formula, source, activation energy of diffusion [kJ/mol]
"W (chemical diffusion, for Li, 1363 to 1503 K)", experimental, 173.9
"ThO2 (for O, 1473 to 1919 K)", experimental, 208.8
"Cu (for In, 1043 to 1343 K)", experimental, 193.6
"Al0.631Zn0.369 (for Zn, 633 to 723 K)", experimental, 101
"Ni0.866Pd0.134 (chemical interdiffusion, for Ni, 900 to 1200 K)", experimental, 212.1